Values from experiment

Researchers measured Rb2CdP2Se6 (monoclinic, from X-ray cell) and found that its density is 4.2 g/cm³.

Researchers measured Sn (α (grey tin)) and found that its density is 5.8 g/cm³.

When Al2O3 (given as specific gravity) is measured, the density is 4 g/cm³.

When SrCdBi2 (I4/mmm, SrZnBi2 type, X-ray density) is measured, the density is 8.3 g/cm³.

When MgSO4 (orthorhombic, calculated from unit cell) is measured, the density is 2.9 g/cm³.

When SiO2 (amorphous, film, CVD from SiCl2H2+N2O at 900 C, contains chlorine) is measured, the density is 2.2 g/cm³.

Researchers measured Si3N4 (α, calculated from lattice constants) and found that its density is 3.2 g/cm³.

Researchers measured Zr (α (hexagonal)) and found that its density is 6.5 g/cm³.